Measured properties

| composition | unit cell, lab-measured |
|---|---|
| Mg3N2 (Ia-3, bixbyite) | a = 9.964 Å |
| PrB4 (P4/mbm, tetragonal) | a = 7.235 Å, c = 4.116 Å |
| Na2S (Fm-3m, anti-fluorite) | a = 6.547 Å |
| LaMnO3 (GdFeO3 type, Pbnm setting) | a = 5.54 Å |